formula	density (experimental) [g/cm³]
Na2SO3(H2O)7 (monoclinic, 298 K)	1.6
RuSi (cubic, from unit cell size, the other of two cubic modifications)	8.3
RbCl (298 K)	2.8
La1.4Sm0.6SiO5 (solid solution)	5.9
ZnS (cubic, 133 K)	4.1
P4O10 (H-form)	2.3
ZrC (fcc)	6.5
NdN (theoretical density, cubic)	7.7